Experimental results

formula & method & unit cell \\
\hline
Cu3AsSe4 (tetragonal, sphalerite-like) & experiment & a = 5.57 Å, c = 10.957 Å \\
FePt (tP4) & experiment & a = 3.861 Å \\
BaMnCrF7 (BaMnFeF7 type) & experiment & a = 5.514 Å, b = 10.978 Å, c = 9.192 Å \\
Au0.379Ag0.230Cu0.391 (Fm-3m, fcc, nominal composition, quenched from 600 C) & experiment & a = 3.916 Å \\
ZrB2 (hexagonal) & experiment & a = 3.169 Å, c = 3.53 Å \\
Cu2Sn3S7 (monoclinic) & experiment & a = 12.75 Å \\
Ag3AsS3 (xanthokon) & experiment & a = 12 Å, b = 6.26 Å, c = 17.08 Å \\
Pu3Al (SrPb3 type) & experiment & a = 4.499 Å, c = 4.536 Å \\